Values from experiment

| composition | unit cell, measured |
|---|---|
| DyCr3S6 (orthorhombic) | a = 12.74 Å |
| U (β, tetragonal, phase stable above 668 C) | a = 10.758 Å, c = 5.656 Å |
| LiCa2Ta3O10 (I4/mmm, Dion-Jacobson) | a = 3.852 Å, c = 28.339 Å |
| La3Ge1.48Se7 (hexagonal) | c = 6.08 Å |
| Sr (fcc) | a = 6.087 Å |
| Pu (δ', body-centred tetragonal, 723 K) | a = 3.326 Å, c = 4.463 Å |
| CaBPO5 (trigonal) | a = 6.684 Å |
| Ga14P14Pt72 (P4/mmm, powder, AsPd5Tl type) | a = 3.897 Å, c = 6.651 Å |
| CuS (P63/mmc, covellite) | a = 3.796 Å, c = 16.382 Å |
| LaCoSn2 (CeNiSi2 type) | a = 4.529 Å, b = 17.86 Å, c = 4.529 Å |
| Pr0.92Mn1.08O3 (powder, 298 K) | a = 5.442 Å, b = 5.71 Å, c = 7.608 Å |
| Mg1.5PMo12O40(H2O)29 (Fd-3m, cubic, structure type B) | a = 23.11 Å |
| Ni(OH)1.5Cl0.5 (CdI2 type) | c = 5.36 Å |
| Li7Pb2 (hexagonal) | a = 4.751 Å, c = 8.589 Å |
| Li0.6W4Nb26O77 (powder, monoclinic cell) | a = 29.73 Å, b = 3.821 Å, c = 25.99 Å |
| Na (Im-3m, bcc) | a = 4.225 Å |
| MnO2 (P42/mnm, rutile (β), 298 K) | c = 2.874 Å |
| BeCo (Pm-3m, B2) | a = 2.62 Å |
| TmI2 (P-3m1, CdI2 type) | a = 4.52 Å, c = 6.967 Å |
| MnFeAl(PO4)2(OH)2(H2O)8 (kummerite, triclinic) | a = 5.316 Å, b = 10.62 Å, c = 7.118 Å |
| InP (temperature approximate, 873 K) | a = 5.887 Å |
| ZnS (F-43m, sphalerite, natural mineral, minor phase) | a = 5.423 Å |
| LaBi (cubic) | a = 6.578 Å |
| Ni3Cl2.1(OH)3.9(H2O)4 (powder) | a = 14.957 Å, b = 3.141 Å, c = 10.482 Å |
| Hf2SnN (MAX phase) | a = 3.31 Å, c = 14.3 Å |
| YH2.10 (β (cubic, fluorite-derived), 300 K) | a = 5.206 Å |
| Pb(NCS)2 | a = 9.661 Å, b = 6.544 Å, c = 8.253 Å |
| Li0.5Fe2V0.5O4 (spinel, slowly cooled) | a = 8.349 Å |
| LiRhTiO4 (Fd-3m, spinel) | a = 8.39 Å |
| LiIO3 (P63, α) | a = 5.481 Å, c = 5.171 Å |
| NbN (fcc, 1773 K) | a = 4.447 Å |
| WSi2 (P6222, CrSi2 type, hexagonal, 300 K) | a = 4.614 Å, c = 6.414 Å |